H2S2O7 was studied experimentally, and its melting point equals 35 °C. As measured, Rb2Cr2O7 is found to have a melting point of 396 °C. Sr was studied experimentally, and its melting point equals 782 °C. As measured, TlI (Pm-3m, cubic) is found to have a melting point of 440 °C. Li2WO4 (trigonal) was studied experimentally, and its melting point equals 740 °C. As measured, NiSbS (ullmannite) is found to have a melting point of 752 °C. NaH2PO4(H2O)2 (orthorhombic) was studied experimentally, and its melting point equals 60 °C. Pr2(MoO4)3 was studied experimentally, and its melting point equals 1045 °C.